| composition | interstitial migration energy [eV], experimental |
|---|---|
| UO2 (for O) | 1.3 |
| Cu (self-interstitial, for Cu) | 0.12 |
| W (bcc, self-interstitial, for W) | 0.09 |
| AgCl (enthalpy, collinear interstitialcy jump, for Ag) | 0.018 |
| Al (for Al) | 0.11 |
| AgBr (collinear interstitialcy, for Ag, 473 to 603 K) | 0.058 |
| Ge (for Cu) | 0.33 |